[measured] La5Si3: superconducting temperature = 1.6 K
[measured] HgBa2CaCu2O6: superconducting temperature = 122 K
[measured] C0.5Cu0.5Ba2Ca2Cu3O8 (polycrystal, as-prepared): superconducting temperature = 67 K
[measured] Hg (solid, isotopic mass 203.4 u): superconducting temperature = 4.146 K
[measured] NbC0.984: superconducting temperature = 9.8 K
[measured] YbBa2Cu3O7 (nominal O7): superconducting temperature = 91 K
[measured] Ir3Th7 (P63mc, D10_2): superconducting temperature = 1.52 K
[measured] Tl2Ba2Ca3Cu4O12 (polycrystal, 2234, zero resistance, onset 112 K, sample contained impurity phases): superconducting temperature = 108 K
[measured] Ti0.5506Nb0.3494Al0.1 (annealed 1050 C and water quenched): superconducting temperature = 6.2 K
[measured] BaPb0.7Bi0.3O3 (tetragonal perovskite): superconducting temperature = 12 K
[measured] Tl2Ba2CuO6 (I4/mmm, polycrystal, onset, prepared at 875 C, small BaCuO2 impurity): superconducting temperature = 84 K
[measured] Bi2Sr2CaCu2O8 (Bi2212): superconducting temperature = 92.3 K
[measured] MoN (Fm-3m, B1): superconducting temperature = 12 K
[measured] LaFePO (undoped): superconducting temperature = 5 K
[measured] Cr3Ir (Pm-3n, A15): superconducting temperature = 0.45 K
[measured] V3Ge (zero-disorder value): superconducting temperature = 5.8 K